Reported measurements

compound	density (measured) [g/cm³]
BiB3O6	4.9
KAl2(PO4)2(OH)(H2O)2 (tinsleyite, monoclinic, calculated from X-ray cell)	2.6
ZnIn2Te4 (I-4, defect chalcopyrite)	5.8
Sr(OH)2(H2O)8 (298 K)	1.9
AgNbO3 (perovskite type)	6.8
Mg3P2	2
Cs2Mo3O10(H2O) (orthorhombic, X-ray density)	4
V (Im-3m, bcc, 293 K)	6.1
Rb2TbO3 (Cmc21, powder, low-temperature, Cs2PbO3 type)	5
Al2O3 (R-3c, sapphire, theoretical full density)	4
PtTe2 (P-3m1, moncheite)	10
I2 (orthorhombic, 293 K)	4.9
ZrO2	5.6
ICl (P21/c, β, 273 K)	3.7
CsNO3 (298 K)	3.7
B2O3 (amorphous, glass, 298 K)	1.8
Sc11B305 (theoretical density from lattice)	2.5
(Sm0.5La0.5)2(Zr0.8Ce0.2)2O7 (ceramic, pyrochlore, theoretical density from XRD cell)	6.4
AgO	7.4
NpCl4	4.9
Mg3(Si4O10)(OH)2 (talc, specific gravity of mineral)	2.7
Al4C3	3
Ti (β, cubic)	4.3
RbH (Fm-3m, rock salt)	2.6